Reported measurements

Task: give the experimental result for Ca0.53Na0.47Al1.53Si2.47O8 (plagioclase feldspar, natural mineral, isotropic average).
Answer: longitudinal speed of sound 6.567 km/s

Q: What longitudinal speed of sound has been measured for Mg2SiO4 (spinel, VRH aggregate from single-crystal moduli, 298 K)?
A: 9.79 km/s.